Laboratory data

- CaCrO4 (tetragonal): formation enthalpy (experimental) -1379 kJ/mol
- CuCl (298 K): formation enthalpy (experimental) -136.8 kJ/mol
- SrCl2: formation enthalpy (experimental) -826.8 kJ/mol
- UO2SO4 (β, 298.15 K): formation enthalpy (experimental) -1845.6 kJ/mol
- PbO2: formation enthalpy (experimental) -278 kJ/mol
- HBO2 (β, 298 K): formation enthalpy (experimental) -794.3 kJ/mol
- K2MoO4 (298 K): formation enthalpy (experimental) -1498.7 kJ/mol
- MgSO4 (298 K): formation enthalpy (experimental) -1279.1 kJ/mol
- PbBr2(PbO) (298 K): formation enthalpy (experimental) -511.7 kJ/mol
- YH2: formation enthalpy (experimental) -228 kJ/mol
- Ca3Fe2Si3O12 (andradite, 298 K): formation enthalpy (experimental) -5758.9 kJ/mol
- SrSO4 (precipitated, 298 K): formation enthalpy (experimental) -1449.8 kJ/mol
- CaSiO3 (wollastonite, 298 K): formation enthalpy (experimental) -1634.8 kJ/mol
- Cd3H2(SeO3)4 (approximate, derived from dissolution enthalpy, 298 K): formation enthalpy (experimental) -2305.6 kJ/mol
- PbO (red, 298 K): formation enthalpy (experimental) -218.99 kJ/mol
- Fe0.947O (wüstite, in equilibrium with iron, 298 K): formation enthalpy (experimental) -266.9 kJ/mol
- Ba3N2 (298 K): formation enthalpy (experimental) -341.1 kJ/mol
- Ca5(PO4)3F (hexagonal): formation enthalpy (experimental) -6888 kJ/mol
- (Co(NH3)4Cl2)Cl (cis isomer): formation enthalpy (experimental) -874.9 kJ/mol
- ZrN (298 K): formation enthalpy (experimental) -343.9 kJ/mol
- MoO2Cl2 (298 K): formation enthalpy (experimental) -717.1 kJ/mol
- PbO2 (tetragonal, 293 K): formation enthalpy (experimental) -276.6 kJ/mol
- Ni3Sn2 (NiAs type, 298 K): formation enthalpy (experimental) -157 kJ/mol
- MnAl2O4 (cubic, 298 K): formation enthalpy (experimental) -2098 kJ/mol